Laboratory data

| formula | cohesive energy [kJ/mol], experimental |
|---|---|
| U (Cmcm, α, enthalpy of sublimation to monatomic gas at 298.15 K, 298.15 K) | 533 |